Experiment gives Gd3Sc2Ga3O12 a volume thermal expansion coefficient of 22.5 10⁻⁶/K. Experiments find that H2O (hexagonal ice, 257 K) has a volume thermal expansion coefficient of 131.7 10⁻⁶/K.